Laboratory data

Si (intrinsic, neutral vacancy term, dominant at low concentration, for P) was studied experimentally, and its diffusion prefactor D0 equals 3.85 cm²/s. Au0.8Ni0.2 (polycrystal, for Ni) was studied experimentally, and its diffusion prefactor D0 equals 0.82 cm²/s. As measured, Ag0.9825Cu0.0175 (polycrystal, for Ag, 973 to 1163 K) is found to have a diffusion prefactor D0 of 0.66 cm²/s. As measured, V6C5 (disordered V6C5, for C, 1973 to 2473 K) is found to have a diffusion prefactor D0 of 2.65 cm²/s. Ti (Im-3m, β, below about 1200 C, for Ta) was studied experimentally, and its diffusion prefactor D0 equals 0.00072 cm²/s. As measured, Ge (for Al) is found to have a diffusion prefactor D0 of 1000 cm²/s. Zn0.9943Ag0.0057 (for Zn, along c, 593 to 688 K) was studied experimentally, and its diffusion prefactor D0 equals 0.14 cm²/s. As measured, GaAs (for Sn) is found to have a diffusion prefactor D0 of 0.0006 cm²/s. As measured, Zr (P63/mmc, α (hcp), for O) is found to have a diffusion prefactor D0 of 0.2 cm²/s. Zr (α, for Cr, along c, 1023 to 1121 K) was studied experimentally, and its diffusion prefactor D0 equals 0.2 cm²/s. As measured, Cu0.525Zn0.475 (Im-3m, β, A2 bcc, 47-48 at% Zn, disordered, for Sb, 771 to 867 K) is found to have a diffusion prefactor D0 of 0.08 cm²/s. ZnTe (for Zn, 1033 to 1133 K) was studied experimentally, and its diffusion prefactor D0 equals 2.34 cm²/s. AuZn (β', for Au, 701 to 923 K) was studied experimentally, and its diffusion prefactor D0 equals 0.33 cm²/s. SiO2 (amorphous, dissolved O2 molecules, for O2, 1173 to 1373 K) was studied experimentally, and its diffusion prefactor D0 equals 0.00028 cm²/s. As measured, Fe (Fm-3m, γ (fcc), 0.1 at% C, for C) is found to have a diffusion prefactor D0 of 0.45 cm²/s. As measured, Ti (self-diffusion, above 1473 K, for Ti) is found to have a diffusion prefactor D0 of 1 cm²/s. As measured, Al2O3 (diamond paste finished surface, magnitude raised by surface damage, for O) is found to have a diffusion prefactor D0 of 1120 cm²/s. As measured, Zr (β, for C, 1373 to 2073 K) is found to have a diffusion prefactor D0 of 0.036 cm²/s. Na (Im-3m, bcc, for Na) was studied experimentally, and its diffusion prefactor D0 equals 0.004 cm²/s. CuZn (β, disordered, 45.65-48.1 at.% Zn, for Sb, 771 to 867 K) was studied experimentally, and its diffusion prefactor D0 equals 0.08 cm²/s. Ag (fcc, for Cu) was studied experimentally, and its diffusion prefactor D0 equals 1.2 cm²/s. As measured, Si (N pair, for N) is found to have a diffusion prefactor D0 of 2700 cm²/s. Ti (polycrystal, β, first of two Arrhenius terms, for Fe, 1173 to 1873 K) was studied experimentally, and its diffusion prefactor D0 equals 0.0078 cm²/s. Cu (for Cu, 923 to 1123 K) was studied experimentally, and its diffusion prefactor D0 equals 0.34 cm²/s. As measured, AgCl (for I, 580 to 721 K) is found to have a diffusion prefactor D0 of 167 cm²/s. As measured, Cu (Fm-3m, fcc, slightly curved Arrhenius plot, for Cu) is found to have a diffusion prefactor D0 of 0.62 cm²/s. As measured, Tl (P63/mmc, hcp, self-diffusion, for Tl, in the basal plane) is found to have a diffusion prefactor D0 of 0.4 cm²/s. Si (singly negative vacancy term, scales n/ni, for As) was studied experimentally, and its diffusion prefactor D0 equals 12 cm²/s. As measured, CdS (substitutional, near 400 C, for Cu, 673 K) is found to have a diffusion prefactor D0 of 0.00084 cm²/s. As measured, CaMgSi2O6 (diopside, for O) is found to have a diffusion prefactor D0 of 4.3 cm²/s. As measured, Zr0.88Al0.12 (interdiffusion, for Al, 1373 to 1573 K) is found to have a diffusion prefactor D0 of 0.052 cm²/s. As measured, Cu (for Cd, 998 to 1223 K) is found to have a diffusion prefactor D0 of 0.935 cm²/s.